Laboratory data

formula & method & unit cell \\
\hline
Cs2SO4 (beta-K2SO4 type) & experiment & a = 6.24 Å, b = 10.93 Å, c = 8.23 Å \\